According to lab measurements, Cu0.973Sn0.027 (293 K) has a thermal conductivity of 84 W/(m K). According to lab measurements, Sb (polycrystal, rhombohedral, 800 K) has a thermal conductivity of 16.8 W/(m K). According to lab measurements, C (monolayer, graphene, suspended, exfoliated, in the basal plane, 325 K) has a thermal conductivity of 1800 W/(m K). According to lab measurements, Zr (373 K) has a thermal conductivity of 20.93 W/(m K). In the laboratory, Pt (1200 K) shows a thermal conductivity of 78 W/(m K). According to lab measurements, CaF2 (Fm-3m, fluorite, 273 K) has a thermal conductivity of 10.33 W/(m K). According to lab measurements, Zn (polycrystal, cast, 99.993% Zn) has a thermal conductivity of 113 W/(m K). According to lab measurements, Al2O3 (R-3c, corundum, approximate, 293 K) has a thermal conductivity of 20 W/(m K). In the laboratory, Na0.04Ca0.96Al1.96Si2.04O8 (polycrystal, plagioclase (anorthite), mineral aggregate, average over orientations, 298 K) shows a thermal conductivity of 1.68 W/(m K). According to lab measurements, Al2SiO4F2 (topaz, along a, 422 K) has a thermal conductivity of 13.7 W/(m K). In the laboratory, Na (300 K) shows a thermal conductivity of 141 W/(m K). In the laboratory, Be (polycrystal, mirror-grade, indicative value, 298 K) shows a thermal conductivity of 216 W/(m K). According to lab measurements, W (polycrystal, drawn wire, 273 K) has a thermal conductivity of 166 W/(m K). In the laboratory, Cs (purest specimen, impurity-limited, 4.2 K) shows a thermal conductivity of 110 W/(m K). In the laboratory, Cu (electrolytic, pure, 1073 K) shows a thermal conductivity of 367.51 W/(m K). In the laboratory, Al2O3 (dense, approximate) shows a thermal conductivity of 34.6 W/(m K). According to lab measurements, Bi (polycrystal, rhombohedral, 373 K) has a thermal conductivity of 7.22 W/(m K). According to lab measurements, SiO2 (amorphous, flame fused quartz (Type II)) has a thermal conductivity of 1.38 W/(m K). According to lab measurements, Au (373 K) has a thermal conductivity of 294 W/(m K). In the laboratory, LiCaAlF6 (colquiriite, Cr-doped laser crystal) shows a thermal conductivity of 5.1 W/(m K). According to lab measurements, Pb0.5In0.5 (77 K) has a thermal conductivity of 9.1 W/(m K). According to lab measurements, AgGaS2 (in the basal plane, 293 K) has a thermal conductivity of 1.5 W/(m K). According to lab measurements, Al0.99685Mn0.00315 (at solidus, along solidification direction, 933 K) has a thermal conductivity of 235 W/(m K). In the laboratory, ZrC (ceramic, cubic, hot pressed) shows a thermal conductivity of 20.5 W/(m K). In the laboratory, CaCO3 (calcite, in the basal plane, 83 K) shows a thermal conductivity of 18 W/(m K). In the laboratory, MgO (1273 K) shows a thermal conductivity of 7.3 W/(m K). According to lab measurements, Ga0.025(Sn0.25Pb0.25Mn0.25Ge0.25)0.975Te (total, minimum value, 573 K) has a thermal conductivity of 0.6 W/(m K). In the laboratory, SiO2 (amorphous, film, thermal oxide on Si, roughly constant up to 400 C) shows a thermal conductivity of 1.45 W/(m K). In the laboratory, Cu (293 K) shows a thermal conductivity of 372.16 W/(m K). According to lab measurements, GaN (HVPE on sapphire, substrate removed, dislocation density about 1e6 cm-2, 298 K) has a thermal conductivity of 265 W/(m K). In the laboratory, Pt shows a thermal conductivity of 67 W/(m K). In the laboratory, Zr1.04N (ceramic, 11% porosity, 500 K) shows a thermal conductivity of 12 W/(m K).